Some typical values of the band gap are 0 eV for ZrSi, 2.62 eV for Cu2BaSiSe4, 9.4 eV for Al2SiO5 and 0 eV for Re3Si5Y2.